Experimental results

Researchers measured Au2O3(H2O) (liquid helium temperature, for Au) and found that its quadrupole splitting is 1.69 mm/s.
When FeNb0.5W0.5O4 (Fe2+ doublet, for Fe, 77 K) is measured, the quadrupole splitting is 2.68 mm/s.
Researchers measured Fe2F5(H2O)7 (Fe2+ in Fe(OH2)6 octahedra, for Fe, 297 K) and found that its quadrupole splitting is 3.284 mm/s.
Researchers measured Fe2SiO4 (Pnma, olivine, for Fe, 298 K) and found that its quadrupole splitting is 2.81 mm/s.
Researchers measured KFeF4 (crystalline, for Fe) and found that its quadrupole splitting is 1.46 mm/s.
Researchers measured NaFeO2 (R-3m, α-NaFeO2 type layered rocksalt, high-spin Fe3+, initial uncharged cathode, for Fe) and found that its quadrupole splitting is 0.46 mm/s.
When Nd2Fe17N2.6 (6c site, eQVzz/2, for Fe, 85 K) is measured, the quadrupole splitting is 0.38 mm/s.
Researchers measured Fe0.9O (Fe2+ site A, for Fe, 203 K) and found that its quadrupole splitting is 0.58 mm/s.
Researchers measured FeCl2(H2O)4 (for Fe, 298 K) and found that its quadrupole splitting is 3 mm/s.
When SnIF (for Sn, 80 K) is measured, the quadrupole splitting is 0.76 mm/s.
Researchers measured Te (trigonal, for Te) and found that its quadrupole splitting is 7.74 mm/s.
Researchers measured KFe3AlSi3O10(OH)2 (annite, Fe2+ at M1 site, natural sample with some Fe3+, for Fe, 298 K) and found that its quadrupole splitting is 1.9 mm/s.
Researchers measured Fe(OH)2 (minor component with metallic iron, on carbon electrode in 4 M KOH at -1.2 V, for Fe) and found that its quadrupole splitting is 2.9 mm/s.
Researchers measured SnO (blue-black, for Sn, 298 K) and found that its quadrupole splitting is 1.34 mm/s.
Researchers measured KFeCr(CN)6 (Fe2+, for Fe) and found that its quadrupole splitting is 1.71 mm/s.
Researchers measured Cs3Fe2Cl9 (α, for Fe, 78 K) and found that its quadrupole splitting is 0.32 mm/s.
Researchers measured MnTiO3 (MnTiO3 II (corundum structure), 57Fe-doped sample, for Fe, 298 K) and found that its quadrupole splitting is 1.32 mm/s.
When VTeO4 (α, for Te) is measured, the quadrupole splitting is 6 mm/s.
Researchers measured Fe2SiO4 (Fd-3m, γ, spinel, octahedral Fe2+; quenched from 8 GPa, for Fe, 298 K) and found that its quadrupole splitting is 2.62 mm/s.
When NaFe9Mn3Si12O31(OH)13 (howieite, site A, octahedral Fe2+, for Fe, 298 K) is measured, the quadrupole splitting is 2.81 mm/s.
Researchers measured CoTiO3 (Fe probe in CoTiO3, for Fe, 4.2 K) and found that its quadrupole splitting is 0.71 mm/s.
When Fe6(OH)12CO3 (green rust one, GR1(CO3), Fe(III) site D3; interlayer water omitted from formula, for Fe, 78 K) is measured, the quadrupole splitting is 0.42 mm/s.
Researchers measured Na2SnS1.5Se1.5 (for Sn, 77 K) and found that its quadrupole splitting is 1.05 mm/s.
When FeTiO3 (ilmenite, Fe3+, for Fe) is measured, the quadrupole splitting is 0.67 mm/s.
Researchers measured Lu2Fe14B (8j1 site, for Fe, 298 K) and found that its quadrupole splitting is 0.11 mm/s.
When Fe6.2Mg0.8Si8O22(OH)2 (amphibole, octahedral Fe2+, area fraction 0.31, for Fe, 298 K) is measured, the quadrupole splitting is 1.55 mm/s.
Researchers measured Fe2(PO4)O (α, Fe(II) site, magnetically ordered state, for Fe, 100 K) and found that its quadrupole splitting is 2.797 mm/s.
Researchers measured SmCo3FeB (6i site, for Fe, 298 K) and found that its quadrupole splitting is 1.181 mm/s.
When K2FeF5(H2O) (for Fe, 298 K) is measured, the quadrupole splitting is 0.4 mm/s.
Researchers measured (NH4)2SnCl2Br2(H2O) (for Sn, 80 K) and found that its quadrupole splitting is 0.7 mm/s.
When K2Fe(Fe(CN)6) (Prussian White, high-spin Fe2+ site bonded to N, for Fe) is measured, the quadrupole splitting is 1.61 mm/s.
When Bi0.665Dy0.035Pb0.3Fe0.85Nb0.15O3 (R3c, ceramic, rhombohedral perovskite, magnetically split sextet 3, Pb(Fe0.5Nb0.5)O3-like site, for Fe, 11 K) is measured, the quadrupole splitting is 0.365 mm/s.